Laboratory data

- Al2O3 (bulk material, not sprayed coating): Young's modulus (measured) 365 GPa
- Cu (along [100]): Young's modulus (measured) 67.015 GPa
- Co73Si15B12 (amorphous): Young's modulus (measured) 90 GPa
- Fe0.512Ni0.488 (polycrystal, maximum over directions in textured polycrystal, 298 K): Young's modulus (measured) 132 GPa